Reported measurements

Tl2Ge2S5 (monoclinic) was studied experimentally, and its unit cell equals b = 14.94 Å.
Ni5Cd21 (cubic) was studied experimentally, and its unit cell equals a = 9.781 Å.
As measured, MgB2 (film, 100 nm film on Mg-buffered 4H-SiC) is found to have a unit cell of a = 3.075 Å, c = 3.576 Å.
Rb2IN3 was studied experimentally, and its unit cell equals a = 6.252 Å, c = 8.081 Å.
As measured, Na3CsP4O12(H2O)3 (monoclinic) is found to have a unit cell of a = 11.39 Å, b = 10.92 Å, c = 11.81 Å.
Mg3Zn3Y2 (W phase, fcc) was studied experimentally, and its unit cell equals a = 6.83 Å.
GdFe11TiC (I4/mmm, ThMn12 type) was studied experimentally, and its unit cell equals a = 8.58 Å, c = 4.81 Å.
Ag2S (acanthite, monoclinic) was studied experimentally, and its unit cell equals a = 4.228 Å, b = 6.928 Å, c = 7.862 Å.
As measured, Ag16I12P2O7 (P6/mcc) is found to have a unit cell of a = 12.05 Å, c = 7.504 Å.
Al6Mn (Al6Mn type) was studied experimentally, and its unit cell equals a = 7.55 Å, b = 6.5 Å, c = 8.87 Å.
As measured, Cu2S (high-digenite (Cu2S I, cubic), 738 K) is found to have a unit cell of a = 5.725 Å.
As measured, Li2SiO3 (orthorhombic) is found to have a unit cell of a = 5.395 Å, b = 9.36 Å, c = 4.675 Å.
Rb2NbOCl5 (cubic) was studied experimentally, and its unit cell equals a = 10.01 Å.
VC0.79H0.16 (fcc) was studied experimentally, and its unit cell equals a = 4.162 Å.
SiO2 (P63/mmc, high tridymite, possibly determined outside stability range 870-1470 C) was studied experimentally, and its unit cell equals a = 5.04 Å.
NaLiAl7.67B3Si6O27(OH)4 (elbaite, tourmaline type) was studied experimentally, and its unit cell equals a = 15.842 Å.